[experimental] Pt (Fm-3m, fcc): plasma energy = 5.15 eV
[experimental] Al (approximate, from reflectivity roll-off): plasma energy = 16 eV
[experimental] KC24 (stage-2 graphite intercalation compound, in the basal plane): plasma energy = 4.12 eV
[experimental] BaFe2As2 (low-frequency Drude component, above the spin density wave transition, approximate, in the basal plane): plasma energy = 1.5 eV
[experimental] Rb3C60 (approximate, Drude fit in far infrared): plasma energy = 1.5 eV
[experimental] Rb (from optical plasma edge, core polarisation neglected): plasma energy = 3.65 eV
[experimental] KHgC4 (stage 1, in the basal plane): plasma energy = 5 eV
[experimental] LiC6 (in the basal plane): plasma energy = 5.5 eV
[experimental] La1.85Sr0.15CuO4 (Drude plasma frequency): plasma energy = 0.83 eV
[experimental] Au (generalized Drude model with eps infinity, optical frequencies): plasma energy = 9 eV
[experimental] YBa2Cu3O7 (normal state, in the basal plane): plasma energy = 1.4 eV
[experimental] Au (film, 120 nm film on Si): plasma energy = 8 eV
[experimental] Ag (Drude, interband term separate): plasma energy = 9.1 eV
[experimental] Au (Drude model): plasma energy = 8.6 eV
[experimental] YBa2Cu3O7 (ceramic, from integral of optical conductivity): plasma energy = 3 eV
[experimental] KC8 (unscreened, graphite intercalation compound): plasma energy = 5.8 eV
[experimental] Ag (Fm-3m, fcc): plasma energy = 9.01 eV
[experimental] Au (Drude fit with constant interband permittivity): plasma energy = 8.9 eV
[experimental] CuSe2 (approximate, free-carrier part with interband transitions removed): plasma energy = 5.4 eV
[experimental] Al (intraband Drude strength, 298 K): plasma energy = 12.7 eV
[experimental] La0.7Ca0.3MnO2.96 (film, unscreened, from Drude fit, oxygen content estimated, 20 K): plasma energy = 1.46 eV
[experimental] Sr2Ca12Cu24O41 (approximate, Drude weight below 60 meV only, along c): plasma energy = 0.2 eV
[experimental] LaB6 (conduction electrons, interband contribution separated): plasma energy = 4.3 eV
[experimental] Fe: plasma energy = 4.1 eV